formula, source, static permittivity
"ZrO2 (film, solution-processed, photonic cured, 32-50 nm thick)", measured, 16.7
"TlInS2 (approximate, weakly dependent on temperature and frequency, along c)", measured, 16
"Ba3MgTa2O9 (ceramic, perovskite, 1 mol% Mn added, at 10.5 GHz)", measured, 25
"SrZrO3 (ceramic, at 9 GHz, wet-process (coprecipitated) powder)", measured, 31
"Sr(Li0.24Nb0.72Ti0.04)O3 (ceramic, perovskite, at 9 GHz)", measured, 40
"SiO2 (amorphous, fused quartz, at 1 MHz)", measured, 3.6
"Al6Si2O13 (ceramic, mullite, at 1 MHz, 298 K)", measured, 5.8
Li2B4O7 (along c), measured, 8.2
"BaWO4 (ceramic, microwave frequency)", measured, 8
"ZnO (hexagonal, along c)", measured, 8.5
"CaCO3 (aragonite, along a, 298 K)", measured, 9.1
"Ag3SbS3 (pyrargite, 300 K)", measured, 27
"C (Fd-3m, polycrystal, diamond)", measured, 5.2
"BaTiO3 (ceramic, poled, clamped (constant strain), in the basal plane, 298 K)", measured, 1115
Bi2S3 (along c), measured, 120
"LiNbO3 (trigonal, constant stress (free), in the basal plane)", measured, 84
"NaCl (Fm-3m, halite, at 75 cm wavelength (about 400 MHz))", measured, 5.6
SnS2 (in the basal plane), measured, 17.8
"CdGa2S4 (along c, 300 K)", measured, 9.6
"SrBi4Ti4O15 (film, at 1 kHz, spin-coated, annealed at 600 C, random orientation)", measured, 181.4
"Al2O3 (sapphire, approximate, microwave, along c)", measured, 11.6
"Pb0.87La0.13(Zr0.7Ti0.3)0.9675O3 (ceramic, fired at 1320 C, after 4 kV/mm DC treatment, 298 K)", measured, 2512
"TiO2 (P42/mnm, rutile, microwave substrate)", measured, 100
"CaF2 (Fm-3m, fluorite, static or low frequency)", measured, 6.8